LaNbO4 (scheelite, approximate) | experimental | melting point 1650 °C